Band gap
- CsCdInTe3: 1.78 eV
- KInSnS4: 2.3 eV
- Eu3InP3: 0.5 eV
- CdIn2Se2S2: 1.95 eV
- ZnIn2S4 (hexagonal): 2.29 eV
- CuInS2: 1.53 eV